H2O (ice Ih, apparent, disordered H, corrected for thermal motion, for O-H, along c, 223 K) | lab-measured | bond length 1 Å
Kr (Fm-3m, fcc, at low temperature, for Kr-Kr) | lab-measured | bond length 4 Å
Si (Fd-3m, diamond, derived from lattice constant, for Si-Si) | lab-measured | bond length 2.4 Å
POCl3 (for P-Cl) | lab-measured | bond length 2 Å
MnF2 (P42/mnm, rutile, the other two bonds, for Mn-F) | lab-measured | bond length 2.1 Å
Hg0.75Re0.25Sr2Ca2Cu3O8 (Hg-1223, Cu2-O in plane, average, as prepared, for Cu-O) | lab-measured | bond length 1.9 Å
AgBr (for Ag-Br) | lab-measured | bond length 2.9 Å
Cr2F5 (C2/c, monoclinic, Cr3+ octahedra, nearly regular, for Cr-F) | lab-measured | bond length 1.9 Å
Co81P19 (amorphous, mean distance from partial pair distribution, for P-Co) | lab-measured | bond length 2.3 Å
CeAl (CeAl type, oC16, for Ce-Ce) | lab-measured | bond length 3.3 Å
Ni2SiO4 (liebenbergite (olivine), mean of six, M1 site, for Ni-O) | lab-measured | bond length 2.1 Å
PbS (for Pb-S) | lab-measured | bond length 3 Å
H2O (P63/mmc, ice Ih, for O-O) | lab-measured | bond length 2.8 Å
LiF (for Li-F) | lab-measured | bond length 2 Å
Pb5Sb8S17 (plagionite, shortest bond, first Sb site, for Sb-S) | lab-measured | bond length 2.5 Å
CuSO4(H2O)5 (water 3, H1, for O-H) | lab-measured | bond length 0.96 Å
NaHg2O2I (for Hg-O) | lab-measured | bond length 2 Å
YBa2Cu3O7 (in-plane Cu(2)-O(2) bond along a, for Cu-O) | lab-measured | bond length 1.9 Å
GeO2 (rutile type, the four equal bonds of the octahedron, for Ge-O) | lab-measured | bond length 1.9 Å
Cs2W6Cl8Br6 (for W-W) | lab-measured | bond length 2.6 Å
Zn3(PO4)2(H2O)4 (parahopeite, mean over PO4 tetrahedra, for P-O) | lab-measured | bond length 1.5 Å
Li2MoO4 (R-3, for Mo-O) | lab-measured | bond length 1.8 Å
(NH4)2Cu(SO4)2(H2O)6 (water H2O(8), second H, riding-motion corrected, for O-H) | lab-measured | bond length 0.99 Å
H2O (ice, hydrogen bond length O-H...O, for O-O, 273.15 K) | lab-measured | bond length 2.8 Å
Y2SiO5 (C2/c, monoclinic C2/c, mean over 6-coordinate Y(II) site, for Y-O) | lab-measured | bond length 2.3 Å
ZrSe3 (P21/m, ZrSe3 type, monoclinic, shortest metal-anion distance, for Zr-Se) | lab-measured | bond length 2.7 Å
Th3N4 (for Th-N) | lab-measured | bond length 2.3 Å
Hf (cph, for Hf-Hf) | lab-measured | bond length 3.2 Å
Fe (Fm-3m, fcc γ, for Fe-Fe) | lab-measured | bond length 2.6 Å
KTeF5 (Pbcm, basal F1 site, for Te-F) | lab-measured | bond length 2 Å
Re2O7(H2O)2 (P21/m, shortest Re-O, tetrahedral Re(2)-O(5), for Re-O) | lab-measured | bond length 1.7 Å
La0.88Ce0.12FeO3 (orthorhombic perovskite, Fe-O2 bond, for Fe-O) | lab-measured | bond length 2 Å